Experimental results

- SnO2 (at 525 nm, approximate, for 500-550 nm): refractive index (measured) 2
- SiO2 (amorphous, at 366.3 nm, fused silica, relative to air): refractive index (measured) 1.4744
- Na2CO3 (at 589 nm, monoclinic, least principal value): refractive index (measured) 1.41
- CaCO3 (Pnma, at 480 nm, aragonite, greatest principal value, 291 K): refractive index (measured) 1.6957
- YLiF4 (I41/a, at 1060 nm, tetragonal, along c): refractive index (measured) 1.477
- AgGaS2 (I-42d, at 1000 nm, in the basal plane): refractive index (measured) 2.4582
- PbSe (at 1060 nm, 298 K): refractive index (measured) 4.7
- ZnSO4(H2O)7 (P212121, at 589 nm, orthorhombic, greatest principal value): refractive index (measured) 1.485
- Ge (at 80000 nm): refractive index (measured) 4.006
- Mg6(OH)8Si4O10 (at 589 nm, chrysotile, middle principal value): refractive index (measured) 1.543
- ZnO (at 486.1 nm, zincite, along c): refractive index (measured) 2.081
- MgCO3(H2O)3 (at 589 nm, nesquehonite, greatest principal value): refractive index (measured) 1.527